Values from experiment

compound & method & bulk modulus [GPa] \\
\hline
Xe (solid, 77 K) & experiment & 2.7 \\
MgO (from single-crystal elastic constants, 1473 K) & experiment & 122 \\
KCl (8-coordinate, high-pressure phase) & experiment & 29 \\
ZnFe2O4 (Fd-3m, franklinite, adiabatic) & experiment & 175 \\
Ho (hcp) & experiment & 41 \\
SiO2 (β-SiO2, adiabatic, 873 K) & experiment & 56 \\
CaMg(CO3)2 (dolomite, 298 K) & experiment & 94 \\
Fe0.8Ni0.2 (ε (hcp), high-pressure phase, extrapolated to zero pressure) & experiment & 172 \\
SrTiO3 (Pm-3m, perovskite, cubic, isothermal, from single-crystal elastic constants, 298 K) & experiment & 172 \\
MgGa2O4 (Fd-3m, spinel, calculated from measured stiffnesses, 298 K) & experiment & 192 \\
NaCl0.74Br0.26 (Fm-3m, rock salt, isothermal, from single-crystal elastic constants, 300 K) & experiment & 22 \\
La (P63/mmc, dhcp) & experiment & 24 \\
C60 (fcc, recommended value, 298 K) & experiment & 9.6 \\
HgAl2Se4 (defect chalcopyrite) & experiment & 66 \\
FeO (wüstite, 298 K) & experiment & 150 \\
AlN (wurtzite) & experiment & 208 \\
MgO (isothermal, Birch-Murnaghan fit, 298 K) & experiment & 153 \\
TlF & experiment & 19 \\
CaO (Fm-3m, rock salt, adiabatic, from single-crystal elastic constants, 298 K) & experiment & 114 \\
HoH3 (hexagonal (hcp metal sublattice), pressure derivative fixed at 4) & experiment & 87 \\
CeO2 (Fm-3m, fluorite) & experiment & 220 \\
W (Im-3m, bcc) & experiment & 314 \\
ZrMo2 (Fd-3m, polycrystal, C15 Laves, corrected for porosity, sample contains 5% Mo) & experiment & 200 \\
EuMnO3 (Pnma, powder, orthorhombic distorted perovskite, Birch-Murnaghan fit, 298 K) & experiment & 185 \\